{"formula": "LiNbO3 (in the basal plane)", "source": "experimental", "static permittivity": 85.2}